When YFeO3 (polycrystal, orthorhombic perovskite) is measured, the Néel temperature is 650 K.

When CrS (monoclinic) is measured, the Néel temperature is 460 K.

Researchers measured Fe2O3 (Ia-3, β, bixbyite) and found that its Néel temperature is 100 K.

Researchers measured Cu4O(SeO3)3 (P21/c, monoclinic, main magnetic transition; further transition at 13 K) and found that its Néel temperature is 58 K.

Researchers measured CsNiF3 (P63/mmc, hexagonal, at 1 kOe, H perpendicular to c) and found that its Néel temperature is 2.61 K.

When Sr2Fe2O5 (Imma, brownmillerite) is measured, the Néel temperature is 693 K.

When GdFeO3 (distorted perovskite) is measured, the Néel temperature is 657 K.

When Ca0.83CuO2 is measured, the Néel temperature is 12 K.

Researchers measured YBa2Cu3O6.3 (oxygen content approximate) and found that its Néel temperature is 260 K.

When Eu (Im-3m, bcc, spiral order) is measured, the Néel temperature is 87 K.

When CuFeS2 is measured, the Néel temperature is 825 K.

Researchers measured Mn0.97Bi1.04Sb1.05Te3.94 (EDS composition) and found that its Néel temperature is 23.5 K.

Researchers measured EuFe0.5V0.5O3 (G-type) and found that its Néel temperature is 304 K.

Researchers measured Ti6O11 (approximate) and found that its Néel temperature is 130 K.

Researchers measured CeRh2Ge2 (I4/mmm, ThCr2Si2 type) and found that its Néel temperature is 15 K.

When EuPt4Ge12 (Im-3, filled skutterudite) is measured, the Néel temperature is 1.78 K.

When FeGe2 (tetragonal) is measured, the Néel temperature is 270 K.

Researchers measured Dy (onset of helical order) and found that its Néel temperature is 179 K.

When UPd2Al3 (P6/mmm) is measured, the Néel temperature is 14.5 K.

Researchers measured CeRuGeH (P4/nmm, ZrCuSiAs type) and found that its Néel temperature is 4 K.

When NdB2C2 is measured, the Néel temperature is 9 K.

When DyMn12 is measured, the Néel temperature is 110 K.

Researchers measured CuB2O4 (I-42d, paramagnetic to commensurate weakly ferromagnetic (canted) phase) and found that its Néel temperature is 21 K.

When UPd2Al3 (hexagonal) is measured, the Néel temperature is 14 K.